Reported measurements

- GdFe2 (154Gd 123 keV resonance, relative to EuF3, for Gd, 4.2 K): isomer shift (experimental) 1.02 mm/s
- CsF (relative to BaAl4, converted from 133Ba/CaF2 reference via CsCl, for Cs, 4.2 K): isomer shift (experimental) -0.26 mm/s
- SbI3 (relative to 121Sb in SnO2, for Sb, 77 K): isomer shift (experimental) -15.9 mm/s
- Cs2FeF5 (powder, relative to iron metal at room temperature, for Fe, 300 K): isomer shift (experimental) 0.43 mm/s
- FeCO3 (siderite, against alpha-Fe, for Fe, 295 K): isomer shift (experimental) 1.24 mm/s
- Li0.61Ti0.29Fe2.07O4 (powder, spinel, relative to alpha-Fe at 298 K, octahedral B site, for Fe, 77 K): isomer shift (experimental) 0.41 mm/s
- Mg2Sn (119Sn, relative to SnO2, for Sn): isomer shift (experimental) 1.86 mm/s
- Fe2Nb3 (η, relative to α-Fe; component in hydrogen-free Nb-Fe alloy, for Fe, 298 K): isomer shift (experimental) -0.224 mm/s
- Sn (I41/amd, β (white tin), tetragonal, relative to SnO2, for Sn): isomer shift (experimental) 2.56 mm/s
- FeNiF5(H2O)7 (relative to metallic Fe, for Fe, 80 K): isomer shift (experimental) 0.53 mm/s
- EuSi2 (relative to Sm2O3, 151Eu 21.6 keV, for Eu, 4.2 K): isomer shift (experimental) -10.8 mm/s
- FeSi2 (β, relative to alpha-Fe at room temperature; site b; milled and annealed, for Fe, 300 K): isomer shift (experimental) 0.09 mm/s
- SrFe3Cr9O19 (4f2 site, relative to Rh, paramagnetic, for Fe, 467 K): isomer shift (experimental) -0.04 mm/s
- (Y0.70Ca0.30)Sr2Cu2.78Fe0.01(PO4)0.21O6.16 (Pmmm, polycrystal, vs metallic Fe at RT; species B, fivefold pyramidal Cu(1) site, for Fe, 298 K): isomer shift (experimental) 0.104 mm/s
- Cu0.635Zn0.333Sn0.032 (β1 (B2-type superstructure), against metallic tin; quenched from 810 C, for Sn): isomer shift (experimental) -0.77 mm/s
- RbFeF4 (α, relative to α-Fe at room temperature, for Fe, 296 K): isomer shift (experimental) 0.447 mm/s
- Yb2S3 (170Yb 84 keV line, absorber relative to source of Yb in Tm metal, for Yb): isomer shift (experimental) 0.06 mm/s
- Sn(SbF6)2 (relative to BaSnO3, for Sn): isomer shift (experimental) 4.4 mm/s
- Li7Sn2 (relative to BaSnO3, 4h site, for Sn, 298 K): isomer shift (experimental) 1.95 mm/s
- H6TeO6 (relative to I-125 in Cu source, for Te): isomer shift (experimental) -1.15 mm/s
- Ru(NH3)6Cl2 (relative to Ru metal, for Ru, 4.2 K): isomer shift (experimental) -0.82 mm/s
- AuAl2 (relative to Au in Pt (197Au, 77 keV), for Au): isomer shift (experimental) 6.03 mm/s
- Li3.74Ti2.83Fe0.13O7 (Pnma, ramsdellite, vs alpha-Fe; octahedral Fe(II), 16% subspectrum; electrochemically lithiated, for Fe): isomer shift (experimental) 0.95 mm/s
- Au (against Pt source, for Au, 4.2 K): isomer shift (experimental) -1.2 mm/s